Measured properties

[experimental] BaMgF4 (293 K): elastic constant C55 = 55 GPa